{"formula": "Nb0.96Rh1.04 (tetragonal)", "source": "experimental", "superconducting temperature [K]": 3.76}
{"formula": "BiNi0.5Rh0.5 (P63/mmc, B8_1 (NiAs type))", "source": "experimental", "superconducting temperature [K]": 3}
{"formula": "HgBa2Ca3Cu4O10 (maximum value)", "source": "experimental", "superconducting temperature [K]": 126}
{"formula": "SN (polymeric (SN)x, longest room-temperature anneal)", "source": "experimental", "superconducting temperature [K]": 0.35}
{"formula": "Ru1.1Sn3.1Y", "source": "experimental", "superconducting temperature [K]": 1.3}
{"formula": "CuS", "source": "experimental", "superconducting temperature [K]": 1.62}
{"formula": "Ta (Im-3m, A2)", "source": "experimental", "superconducting temperature [K]": 4.38}
{"formula": "Na0.38CoO2(H2O)1.33 (fully hydrated, y about 1.33, magnetic onset)", "source": "experimental", "superconducting temperature [K]": 4.5}
{"formula": "Nb55Mo25Si20 (amorphous, melt-quenched amorphous alloy)", "source": "experimental", "superconducting temperature [K]": 5.3}
{"formula": "AgMo6Se8 (R-3, Chevrel phase, rhombohedral)", "source": "experimental", "superconducting temperature [K]": 5.8}
{"formula": "V0.5Ti0.5 (Im-3m, β (bcc))", "source": "experimental", "superconducting temperature [K]": 7.8}
{"formula": "Ba0.6K0.4BiO3 (grown from KOH flux)", "source": "experimental", "superconducting temperature [K]": 30.5}
{"formula": "Tl2Ba2Ca2Cu3O10 (Tl-2223, self-flux grown, nominal oxygen content)", "source": "experimental", "superconducting temperature [K]": 125}
{"formula": "GeIrLa (tI12 (LaPtSi))", "source": "experimental", "superconducting temperature [K]": 1.64}
{"formula": "YBa2Cu3O7 (ceramic, orthorhombic 123, annealed in flowing oxygen)", "source": "experimental", "superconducting temperature [K]": 90}
{"formula": "SrTiO3 (perovskite, oxygen-deficient SrTiO3-δ)", "source": "experimental", "superconducting temperature [K]": 0.55}
{"formula": "Nb3Ge (Pm-3n, film, A15, resistive onset, 2900 A sputtered film, target Nb/Ge 2.8, possible traces of Nb5Ge3)", "source": "experimental", "superconducting temperature [K]": 22.6}
{"formula": "HgCa2Ba2Cu3O8 (oxygen-excess O8+x)", "source": "experimental", "superconducting temperature [K]": 133}
{"formula": "FeSe (film, approximate onset, five-layer film on SrTiO3, Si capped)", "source": "experimental", "superconducting temperature [K]": 53}
{"formula": "Tl2Ba2Ca2Cu3O10 (film, Tl-2223, electrodeposited on Ag, oxygen content nominal)", "source": "experimental", "superconducting temperature [K]": 120}
{"formula": "K2Mo15Se19 (rhombohedral In2Mo15Se19 type)", "source": "experimental", "superconducting temperature [K]": 2.45}
{"formula": "MoRuP (Pnma, Co2P type)", "source": "experimental", "superconducting temperature [K]": 15.5}
{"formula": "Bi2Sr2Ca3Cu4O12 (2234)", "source": "experimental", "superconducting temperature [K]": 90}
{"formula": "Y0.1667La0.1667Nd0.1667Sm0.1667Eu0.1667Gd0.1667Ba2Cu3O7 (polycrystal, oxygen content 7-δ, nominal composition)", "source": "experimental", "superconducting temperature [K]": 93.1}